Mg (in the basal plane) by measurement -> linear thermal expansion coefficient 25 10⁻⁶/K
C (Fd-3m, diamond, natural diamond, 600 K) by measurement -> linear thermal expansion coefficient 3.09 10⁻⁶/K
C (Fd-3m, diamond, 180 K) by measurement -> linear thermal expansion coefficient 0.37 10⁻⁶/K
Mg (P63/mmc, hcp, in the basal plane, 288 to 308 K) by measurement -> linear thermal expansion coefficient 24 10⁻⁶/K
Ti3AlC2 (312 MAX phase, along c) by measurement -> linear thermal expansion coefficient 11.1 10⁻⁶/K
Al2O3 (ceramic, 99.9% purity, 298 to 1273 K) by measurement -> linear thermal expansion coefficient 7.9 10⁻⁶/K
Tb (P63/mmc, α, hcp (A3, Mg type), mean over range, 298 to 1223 K) by measurement -> linear thermal expansion coefficient 11.8 10⁻⁶/K
BeO (whisker, 293 to 1273 K) by measurement -> linear thermal expansion coefficient 9.2 10⁻⁶/K
Cu (polycrystal, cast commercial copper, 99.95% min Cu+Ag, 293 to 573 K) by measurement -> linear thermal expansion coefficient 16.9 10⁻⁶/K
Sb (100 K) by measurement -> linear thermal expansion coefficient 9 10⁻⁶/K
Ti (commercially pure) by measurement -> linear thermal expansion coefficient 9.7 10⁻⁶/K
Co (wrought, 293 to 473 K) by measurement -> linear thermal expansion coefficient 13.8 10⁻⁶/K